Experimental results

[measured] TbAl: Curie-Weiss temperature = 10 K
[measured] CsNb6Cl12O2 (powder, Curie-Weiss fit 50-300 K, moment on Nb6 cluster, 50 to 300 K): Curie-Weiss temperature = -33 K
[measured] Pd2MnSb (Fm-3m, L2_1): Curie-Weiss temperature = 259 K
[measured] Dy (fit above 150 K): Curie-Weiss temperature = 150 K
[measured] MnTiO3 (II, high-pressure modification): Curie-Weiss temperature = -175 K
[measured] DyFe5Al7 (I4/mmm, ThMn12 type): Curie-Weiss temperature = 177 K
[measured] V3O7 (high-temperature fit, uncertainty 5 K): Curie-Weiss temperature = 10 K
[measured] NaRb2MnF6 (I4/mmm, powder): Curie-Weiss temperature = -8 K
[measured] ZnCr2Se4: Curie-Weiss temperature = 115 K
[measured] Tb: Curie-Weiss temperature = 236 K
[measured] Ni2MnSb (Fm-3m, L2_1): Curie-Weiss temperature = 408 K
[measured] Nd3Ni13B2: Curie-Weiss temperature = 39 K
[measured] CoF2: Curie-Weiss temperature = -53 K
[measured] Co2HfAl (Fm-3m, L2_1): Curie-Weiss temperature = 203 K
[measured] CsCrF4 (P-62m, polycrystal, fit above 250 K): Curie-Weiss temperature = -145 K
[measured] VI2(H2O)6 (82 to 290 K): Curie-Weiss temperature = 0 K
[measured] Nd2S3 (α, Curie-Weiss fit above 100 K, along b, 100 to 300 K): Curie-Weiss temperature = -19.9 K
[measured] YbCuAl (Fe2P type): Curie-Weiss temperature = -34 K
[measured] DyNi2B2C: Curie-Weiss temperature = -9.8 K
[measured] Fe6W6C (η-carbide type): Curie-Weiss temperature = 28 K
[measured] Gd2S3 (γ): Curie-Weiss temperature = -10 K
[measured] DyMn2 (Fd-3m, C15): Curie-Weiss temperature = -15 K
[measured] Cd0.8Mn2.2O4: Curie-Weiss temperature = -590 K
[measured] GdH3 (polycrystal): Curie-Weiss temperature = -3 K